Laboratory data

According to lab measurements, NiS (powder, NiAs type, isothermal) has a pressure derivative of the bulk modulus of 4.4.

In the laboratory, Be (Rydberg-Vinet fit, updated ruby pressure scale, 300 K) shows a pressure derivative of the bulk modulus of 3.3.